Measured properties

Experiments find that Bi12GeO20 (cubic) has a piezoelectric coefficient d14 of 31 pC/N.

Experiment gives ZnS (cubic, 293 K) a piezoelectric coefficient d14 of -3.27 pC/N.

Experiments find that KH2AsO4 (tetragonal) has a piezoelectric coefficient d14 of 17.1 pC/N.

Experiments find that KH2AsO4 (353 K) has a piezoelectric coefficient d14 of 15 pC/N.

Experiment gives NH4H2PO4 a piezoelectric coefficient d14 of 1.5 pC/N.

Experiments find that NiSO4(H2O)6 (sign undetermined) has a piezoelectric coefficient d14 of 6 pC/N.

Experiments find that ZnS (F-43m, sphalerite) has a piezoelectric coefficient d14 of 3.18 pC/N.

Experiments find that NaH3(SeO3)2 (x perpendicular to b' and c', y = b', 193 K) has a piezoelectric coefficient d14 of -40 pC/N.